| Crystal | Bandgap (eV) |
|---|---|
| SbTaO4 | 3.7 |
| Sr5Ta4O15 | 4.75 |